Measured properties

- Ti3In (P63/mmc, D0_19 (Ni3Sn type), 298 K): unit cell (experimental) a = 5.89 Å
- Pb10(AsO4)6F2 (apatite): unit cell (experimental) a = 10.07 Å, c = 7.42 Å
- LiScSiO4 (Pbnm setting): unit cell (experimental) a = 4.821 Å, b = 10.444 Å, c = 5.973 Å
- Hg4InAs2.5Br3.5 (hexagonal): unit cell (experimental) a = 7.741 Å, c = 12.535 Å